NaClO3 was studied experimentally, and its heat of fusion equals 22.1 kJ/mol. As measured, V2O4 is found to have a heat of fusion of 112.1 kJ/mol.